Reported measurements

compound	band gap (lab-measured) [eV]
AgGaSiSe4 (orthorhombic, 300 K)	2.33
GaSb (direct (Γ), extrapolated to 0 K, 0 K)	0.81
Cs3Sb2I9 (layered perovskite)	2.05
Ga0.35In0.65P	1.67
C (diamond, natural, 300 K)	5.47
AlSb (cubic, indirect, 300 K)	1.63
GaAs0.59P0.41 (film, direct, n~1e17 cm-3, optical, 77 K)	2.02
Eu2O3	4.3